Laboratory data

- ZnS (298 K): electronic permittivity (measured) 5.14
- GaAs (high-resistivity, oscillator fit to measured far-infrared index, 300 K): electronic permittivity (measured) 10.9
- Bi2Se3 (R-3m, in the basal plane): electronic permittivity (measured) 25
- Nd2S3 (I-43d, γ, Th3P4-defect structure): electronic permittivity (measured) 7